As measured, Cu5FeS4 (powder, low-temperature tetragonal bornite, slowly cooled, trace FeS present) is found to have a unit cell of c = 21.879 Å.

NdBa2Cu3O7.16 (orthorhombic, as grown under 1 atm O2) was studied experimentally, and its unit cell equals a = 3.855 Å, b = 3.914 Å, c = 11.736 Å.

As measured, K2FeF5 (298 K) is found to have a unit cell of b = 20.39 Å.

As measured, K8Si46 (Pm-3n) is found to have a unit cell of a = 10.3 Å.